- AgGaS2 (I-42d, chalcopyrite): refractive index (experimental) 2.4
- CaAl2Si2O8 (at 589 nm, anorthite, natural, An content probably slightly below 100, middle principal value): refractive index (experimental) 1.6
- CaMg(AsO4)F (at 589 nm, tilasite, single listed index): refractive index (experimental) 1.7
- ScPO4(H2O)2 (P212121, at 589 nm, kolbeckite, middle principal value): refractive index (experimental) 1.6
- CaSO4(H2O)2 (at 589 nm, alabaster, massive, single value): refractive index (experimental) 1.5
- LiNbO3 (at 1064 nm, in the basal plane): refractive index (experimental) 2.2
- H4K2Al3(PO4)5(H2O)11 (at 589 nm, greatest principal value): refractive index (experimental) 1.5
- MgO (at 60 nm): refractive index (experimental) 0.66
- Na8Al6Si6O24Cl2 (P-43n, at 589 nm, sodalite, mean value, natural mineral): refractive index (experimental) 1.5
- Cu2ZnSnS4 (at 590.4 nm, 300 K): refractive index (experimental) 2.8
- K2GeF6 (at 589 nm, in the basal plane): refractive index (experimental) 1.4
- Ca(UO2)3(MoO4)3(OH)2(H2O)11 (at 589 nm, calcurmolite, least principal value): refractive index (experimental) 1.8
- SrO (Fm-3m, at 589 nm, rock-salt): refractive index (experimental) 1.9
- CaTiSiO5 (at 589 nm, sphene, greatest principal value): refractive index (experimental) 2
- SiC (P63mc, at 589.5 nm, wurtzite): refractive index (experimental) 2.6
- InPS4 (at 508.6 nm, in the basal plane): refractive index (experimental) 2.4
- Mn3B7O13Cl (at 589 nm, least principal value): refractive index (experimental) 1.7
- MnSn(BO3)2 (at 589 nm, least principal value): refractive index (experimental) 1.8
- SnO2 (mean index): refractive index (experimental) 2
- CaMgSi2O6 (C2/c, at 589 nm, diopside, greatest principal value): refractive index (experimental) 1.7
- (NH4)3(ClO4)(CrO4) (at 589 nm, least principal value): refractive index (experimental) 1.6
- CaMg0.899Ti0.101Al0.202Si1.798O6 (at 589 nm, clinopyroxene, least principal value): refractive index (experimental) 1.7
- ZrSiO4 (I41/amd, at 589.3 nm, zircon, approximate, varies between samples, along c): refractive index (experimental) 2
- Ca3Fe4(AsO4)4(OH)6(H2O)3 (at 589 nm, mazapilite, natural mineral, in the basal plane): refractive index (experimental) 1.9
- Al2SiO5 (at 589 nm, kyanite (disthene), greatest principal value): refractive index (experimental) 1.7
- Sr0.5Ba0.5Nb2O6 (at 633 nm, tungsten bronze, in the basal plane): refractive index (experimental) 2.3
- CdSe (at 1529.5 nm, hexagonal, point group 6mm, along c): refractive index (experimental) 2.5
- MgO (film, at 780 nm, thin buffer layer on Si): refractive index (experimental) 1.6
- Sb2O3: refractive index (experimental) 2.1
- MgAl2(PO4)2(OH)2(H2O)8 (P-1, at 589 nm, gordonite, greatest principal value): refractive index (experimental) 1.6
- PbS (average index): refractive index (experimental) 3.9
- SrAlF4(OH)(H2O) (C2/c, at 589 nm, acuminite, greatest principal value): refractive index (experimental) 1.5